Band gap
- heptachromium tricarbide: 0 eV
- Cr3B2: 0 eV